Measured properties

Si (diamond, heavy holes) by measurement -> hole mass 0.5 m_e
Si (from low-temperature measurements, heavy holes) by measurement -> hole mass 0.49 m_e
GaSb (F-43m, zincblende, split-off, 300 K) by measurement -> hole mass 0.15 m_e
Si (density-of-states) by measurement -> hole mass 1.06 m_e
CuInSe2 (heavy holes) by measurement -> hole mass 0.71 m_e
GaAs (rounded to two digits, light holes, 298 K) by measurement -> hole mass 0.076 m_e
AgBr (Fm-3m, rocksalt, polaron mass, L point, transverse) by measurement -> hole mass 0.79 m_e
GaSb (F-43m, zincblende, heavy holes, 300 K) by measurement -> hole mass 0.283 m_e
PbSe (Fm-3m, NaCl type, type of average not stated; anisotropy 2, 4 K) by measurement -> hole mass 0.041 m_e
Si (approximate scalar mass, light holes) by measurement -> hole mass 0.16 m_e
InAs (F-43m, zincblende, light holes, 300 K) by measurement -> hole mass 0.026 m_e
CdSe by measurement -> hole mass 0.6 m_e
Ag2Se by measurement -> hole mass 0.54 m_e
Si (single effective mass) by measurement -> hole mass 0.5 m_e
Si (conductivity mass, heavy holes, 4 K) by measurement -> hole mass 0.49 m_e
InP (zincblende, heavy holes, 300 K) by measurement -> hole mass 0.6 m_e
Zn3As2 (tetragonal) by measurement -> hole mass 0.65 m_e
Ge (density-of-states, 300 K) by measurement -> hole mass 0.36 m_e
Si (heavy holes, 4 K) by measurement -> hole mass 0.53 m_e
SiC (P63mc, 6H, transverse) by measurement -> hole mass 0.66 m_e
GaAs (split-off) by measurement -> hole mass 0.17 m_e
GaP (zincblende, along [111], heavy holes, 300 K) by measurement -> hole mass 0.67 m_e
Si (Fd-3m, diamond, density-of-states, 300 K) by measurement -> hole mass 1.15 m_e
InP (split-off) by measurement -> hole mass 0.2 m_e
PbSe (Fm-3m, rock salt, L valley, longitudinal, 4.2 K) by measurement -> hole mass 0.068 m_e
Si (approximate, heavy holes) by measurement -> hole mass 0.5 m_e
TlTe (density-of-states) by measurement -> hole mass 0.5 m_e
GaP (F-43m, zincblende, heavy holes, 298 K) by measurement -> hole mass 0.6 m_e
GaSb (p-type, 1e17 to 1e19 holes per cm3, 300 K) by measurement -> hole mass 0.35 m_e
Te by measurement -> hole mass 0.19 m_e
Bi2Te3 (curvature mass, multiple valence band maxima, longitudinal, 298 K) by measurement -> hole mass 0.207 m_e
Ge (Fd-3m, diamond, along [001], light holes) by measurement -> hole mass 0.046 m_e